Experimental results

compound & method & Néel temperature [K] \\
\hline
Er (P63/mmc, hcp, upper of two transitions) & experiment & 80 \\
Li0.07Mn0.93Se (Fm-3m, NaCl type) & experiment & 73 \\